Measured properties

composition & method & diffusion prefactor D0 [cm²/s] \\
\hline
Zr (β, high-energy term of two-exponential fit, for Mo, 1173 to 1873 K) & experiment & 2.6 \\
Nb0.801Mo0.199 (for Nb) & experiment & 1400 \\
Ni64In36 (P63/mmc, B8_2, for Ni, along c) & experiment & 108 \\
Co0.2Ni0.8 (intrinsic diffusion in concentration gradient, for Co, 1263 to 1423 K) & experiment & 0.41 \\
Si (interstitial diffusion, intrinsic Si, for Co, 973 to 1373 K) & experiment & 0.0009 \\
PbTe (tracer, for Te) & experiment & 2.7e-06 \\
Zr (α, for C, 873 to 1073 K) & experiment & 3.51e-05 \\
Si (for Li, 673 to 773 K) & experiment & 0.00265 \\
GaAs (neutral-vacancy component, for Be) & experiment & 7e-06 \\
Si (neutral-vacancy term, intrinsic, for As) & experiment & 0.066 \\
Fe (Fm-3m, γ, fcc, interstitial, for C) & experiment & 0.23 \\
Ge (for Ge, 1023 to 1193 K) & experiment & 87 \\
Fe (α, for Fe, 973 to 1063 K) & experiment & 2.9 \\
ZrN0.78 (for N, 1873 to 2473 K) & experiment & 0.75 \\
Ni (for Co, 1335 to 1696 K) & experiment & 2.77 \\
Ag (volume diffusion, for Ag) & experiment & 0.12 \\
V (Im-3m, bcc, for N) & experiment & 0.0502 \\
Pd (above 100 K, for D) & experiment & 0.0017 \\
Fe97Co3 (polycrystal, bcc, ferromagnetic, for Co, 903 to 1023 K) & experiment & 9.17 \\
Fe0.999999Bi0.000001 (for Fe, 1023 to 1163 K) & experiment & 414 \\
Pr (for Zn, 880 to 1040 K) & experiment & 0.18 \\
AuCd (198Au tracer, for Au, 576 to 877 K) & experiment & 0.17 \\
Ge (for Bi) & experiment & 3.3 \\
Zr (α, for O, 673 to 1773 K) & experiment & 5.4 \\
Fe (Im-3m, α, δ, for N, 1023 to 1743 K) & experiment & 0.0078 \\
Nb (polycrystal, for W, 2175 to 2443 K) & experiment & 70000 \\
NaAl11O17 (for Na) & experiment & 0.000271 \\
Fe (Im-3m, polycrystal, α, for W, 973 to 1058 K) & experiment & 380 \\
Nb (below 1000 K, for T) & experiment & 0.00045 \\
Co0.49Ni0.51 (polycrystal, ferromagnetic region, for Co, 974 to 1072 K) & experiment & 0.096 \\
Al (for Si, 753 to 893 K) & experiment & 2 \\
Zn (P63/mmc, hcp, for Zn, 513 to 683 K) & experiment & 0.19 \\